Values from experiment

formula, source, band gap [eV]
"InAs0.79Sb0.21 (0 K value, 0 K)", measured, 0.3
"SiC (F-43m, 3C, indirect; excitonic gap, free-exciton binding energy not added, photoluminescence, 2 to 4 K)", measured, 2.4
"Sb2S3 (orthorhombic, 300 K)", measured, 1.7
"CdS (F-43m, β, zincblende)", measured, 2.5